Laboratory data

formula	diffusion prefactor D0 (experimental) [cm²/s]
Zr (Im-3m, β (bcc), for H)	0.0053